Reported measurements

When BiPt (P63/mmc, powder, NiAs type, 298 K) is measured, the unit cell is a = 4.315 Å, c = 5.49 Å.

When FeNi (P4/mmm, powder, tetrataenite, 298 K) is measured, the unit cell is a = 3.568 Å, c = 3.59 Å.

When AsCr0.5V0.5 (MnP type, 293 K) is measured, the unit cell is a = 5.724 Å, b = 3.382 Å, c = 6.25 Å.

Researchers measured PbGeS3 (monoclinic) and found that its unit cell is b = 10.442 Å.

Researchers measured Nb3P (P42/n, Ti3P type) and found that its unit cell is a = 10.128 Å, c = 5.091 Å.

When Zn (P63/mmc, hcp, along c) is measured, the unit cell is c = 4.93 Å.

When Al3Mg2 (Fd-3m, β) is measured, the unit cell is a = 28.2 Å.

Researchers measured K2TcN(S2CO)2(H2O)2 (P21/n setting) and found that its unit cell is a = 8.353 Å, b = 15.63 Å, c = 9.23 Å.

Researchers measured BaGa2GeS6 (trigonal) and found that its unit cell is a = 9.597 Å.

Researchers measured Sb5O7I (high-temperature form of 8MC1, high-temperature phase, above the transition) and found that its unit cell is a = 6.73 Å, c = 51.1 Å.

When Cu2S (hexagonal chalcocite) is measured, the unit cell is a = 3.95 Å, c = 6.75 Å.

When UGa2 (P6/mmm, powder, AlB2 type, powder prepared from an ingot, 298 K) is measured, the unit cell is a = 4.213 Å, c = 4.017 Å.